Values from experiment

formula	unit cell (measured)
BaY2F8 (monoclinic)	a = 6.97 Å, b = 10.46 Å, c = 4.26 Å
CeS (Fm-3m, NaCl type)	a = 5.76 Å
CuCrSnS4 (Fd-3m, spinel)	a = 10.16 Å
Si (1933 data, probably old angstrom (kX) scale)	a = 5.42 Å
Ag47.7In38.7Ce14.2 (1/1 approximant, Tsai-type)	a = 15.46 Å
(NH4)Fe3(SO4)2(OH)6 (ammoniojarosite, synthetic)	c = 17.45 Å
PdO (P42/mmc, tetragonal, 1968 measurement)	a = 3.04 Å, c = 5.34 Å
NbGe2 (P6222, CrSi2 type)	a = 4.97 Å, c = 6.78 Å
In2Na5Te6	a = 9.02 Å, b = 15.36 Å, c = 23.57 Å
Pb2Bi2S5 (cosalite)	a = 19.09 Å, b = 23.89 Å, c = 4.06 Å
Sc2Si2O7 (thortveitite)	a = 6.54 Å, b = 8.52 Å, c = 4.67 Å
Y2Ba4Cu7O15	a = 3.85 Å, b = 3.87 Å, c = 50.29 Å
KRh(NO2)4(NH3)2 (cis, triclinic)	a = 7.35 Å, b = 17.13 Å, c = 8.95 Å
NaHF2 (R-3m, F5_1 type)	a = 3.5 Å
Co1.7Ge (P63/mmc, NiAs type)	a = 3.92 Å, c = 4.98 Å
Pb9Sb8S21 (semseyite)	a = 13.6 Å, b = 11.94 Å, c = 24.45 Å
Ca3Mn4(OH)6(H2O)3(PO4)4 (robertsite)	a = 17.36 Å, b = 19.53 Å, c = 11.3 Å
NaSbO3 (R-3, E2_2 (ilmenite type))	a = 5.33 Å, c = 15.98 Å
Ni (fcc)	a = 3.52 Å
Eu1.90Ce0.10Cu0.99Ni0.01O4 (I4/mmm, ceramic, T' structure)	a = 3.9 Å
RbCsCdMn(BeF4)3 (P213, langbeinite type)	a = 10.38 Å
FePt	c = 3.73 Å
TiN (film, fcc, sputtered film, 53.8 at.% Ti, 45.0 at.% N, 1.2 at.% O)	a = 4.22 Å
Er3InS6 (Sm3InS6 type)	a = 16.79 Å, b = 13.74 Å, c = 3.94 Å
Mn3(PO4)2(OH)2(H2O)4 (bermanite)	a = 5.45 Å, b = 19.25 Å, c = 5.43 Å
Al6Si2O13 (mullite)	a = 7.5 Å
Mn3Ge (I4/mmm, film, D0_22, sputtered film on SrTiO3 (001))	a = 3.85 Å, c = 7.18 Å
CuLaS2 (monoclinic, unique axis c)	a = 6.65 Å
YNi4In (F-43m, MgCu4Sn type)	a = 7.03 Å
LiIO3 (P63, α)	c = 5.17 Å
B10H14 (orthorhombic)	a = 7.22 Å, b = 10.44 Å, c = 5.68 Å
Lu (hexagonal)	a = 3.51 Å